Values from experiment

[measured] BiFeO3 (film, epitaxial PLD film on (001) SrTiO3, strained, approximate value, 300 K): spontaneous polarisation = 60 μC/cm²
[measured] PbTiO3 (tetragonal, along c): spontaneous polarisation = 81 μC/cm²
[measured] Bi0.2Pb0.8Fe0.2Zr0.8O3 (ceramic, saturation polarisation, at 100 kHz): spontaneous polarisation = 4 μC/cm²
[measured] PbZr0.54Ti0.46O3 (film, 350 nm film, high-temperature anneal, switched at 425 kV/cm, 294 K): spontaneous polarisation = 21 μC/cm²
[measured] Bi4Ti3O12 (along a): spontaneous polarisation = 50 μC/cm²
[measured] Pb3MgNb2O9 (perovskite, may be a minimum value from hysteresis loops, 103 K): spontaneous polarisation = 24 μC/cm²
[measured] RbHSO4 (103 K): spontaneous polarisation = 0.65 μC/cm²
[measured] K4Fe(CN)6(H2O)3 (maximum value, 218.5 K): spontaneous polarisation = 1.3 μC/cm²
[measured] PbTiO3 (tetragonal (4mm), along c, 298 K): spontaneous polarisation = 81 μC/cm²
[measured] Na0.5K0.5NbO3 (ceramic, hot pressed or air fired, 298 K): spontaneous polarisation = 30 μC/cm²
[measured] LiNbO3 (room-temperature or maximum value): spontaneous polarisation = 71 μC/cm²
[measured] LiNbO3 (723 K): spontaneous polarisation = 67 μC/cm²
[measured] LiTaO3 (approximate, 0 K): spontaneous polarisation = 50 μC/cm²
[measured] LiNaSr4Nb10O30 (tungsten bronze type): spontaneous polarisation = 18 μC/cm²
[measured] KH2PO4 (ferroelectric orthorhombic, approximate, low-temperature saturation value, along c): spontaneous polarisation = 5 μC/cm²
[measured] PbZr0.4Ti0.6O3 (film, remanent, at zero field, epitaxial 600 nm film on SrTiO3 (100), along [001]): spontaneous polarisation = 65 μC/cm²
[measured] Pb0.94La0.06(Zr0.65Ti0.35)0.985O3 (ceramic, rhombohedral perovskite, single-domain spontaneous value, not remanent): spontaneous polarisation = 45 μC/cm²
[measured] KH2PO4: spontaneous polarisation = 4.95 μC/cm²
[measured] BaTiO3 (tetragonal, approximate, jump at the Curie point, along c): spontaneous polarisation = 18 μC/cm²
[measured] HBr (solid, nearly constant value below about 75 K): spontaneous polarisation = 0.4 μC/cm²
[measured] KH2PO4 (saturation value): spontaneous polarisation = 5.3 μC/cm²
[measured] BaTiO3 (remanent polarisation of single-domain crystal, approximate): spontaneous polarisation = 27 μC/cm²
[measured] Sr0.5Ba0.5Bi2Ta2O9: spontaneous polarisation = 8 μC/cm²
[measured] LiH3(SeO3)2 (along [401]): spontaneous polarisation = 15 μC/cm²